Values from experiment

composition, source, diffusion prefactor D0 [cm²/s]
"Al0.49Co0.51 (polycrystal, for Co, 1373 to 1573 K)", lab-measured, 33300
"Ni (γ, 0-0.1 wt% C, for C, 1123 to 1373 K)", lab-measured, 0.366
"Hf (Im-3m, β (bcc), for N)", lab-measured, 0.008
"Ca0.67Na0.33Al1.67Si2.33O8 (plagioclase, in air, for Ba, along perpendicular to [001])", lab-measured, 0.0023
"ZnSb (for Sn, 673 to 756 K)", lab-measured, 2.3
"Si (neutral-vacancy term, intrinsic, for Sb)", lab-measured, 0.214
Fe0.8993Si0.1007 (for Si), lab-measured, 1.55
"Ni (0-4 at.% Mn, for Mn, 1373 to 1573 K)", lab-measured, 7.5
"Pb (for Pb, 479 to 596 K)", lab-measured, 1.4
Cu (for Ag), lab-measured, 0.61
"Fe71.4Co28.6 (polycrystal, bcc, ferromagnetic, for Co, 903 to 1083 K)", lab-measured, 0.00125
"Al0.9610Cu0.0186Zn0.0204 (polycrystal, for Zn, 779 to 844 K)", lab-measured, 0.38
"Ag (volume diffusion, from data at 850 C and higher, for Ag)", lab-measured, 6.7
"NaCl (low impurity concentration limit, for Ca, 953 to 1068 K)", lab-measured, 0.13
"Sn (I41/amd, white tin, for Ag, along c)", lab-measured, 0.0071
TiC (for Ti), lab-measured, 14300
"PbTe (1e+17 carriers per cm³, p-type, for Sb)", lab-measured, 0.049
"GaAs (Be below 1e19 cm-3, for Be)", lab-measured, 2e-05
"SiC (P63mc, 6H, for Ga, 2323 to 2573 K)", lab-measured, 0.17
"Co (paramagnetic range, for Zn, 1393 to 1573 K)", lab-measured, 0.08
"Mg (hcp, self-diffusion, second of two listed values, pairs with 1.41 eV, for Mg)", lab-measured, 1.5
"KBr (for Pb, 550 to 670 K)", lab-measured, 0.0015
"AgCl (single vacancy component, for Cl, 580 to 706 K)", lab-measured, 35
"Al0.9843Cu0.0157 (polycrystal, for Zn, 754 to 855 K)", lab-measured, 0.33
"Si (positive vacancy component, for Ga)", lab-measured, 28.5
"Ti (Im-3m, β, for Ni, 1673 to 1923 K)", lab-measured, 0.29
"Cu (interdiffusion, zero Mn limit, for Mn, 1021 to 1203 K)", lab-measured, 1.02
"Na (bcc, self-diffusion, for Na)", lab-measured, 0.004
"Ni (polycrystal, paramagnetic region, for Co, 973 to 1463 K)", lab-measured, 0.75
Ge (for P), lab-measured, 2
"Mg (P63/mmc, hcp, for Mg)", lab-measured, 1
"Pd (for H, 230 to 1100 K)", lab-measured, 0.0029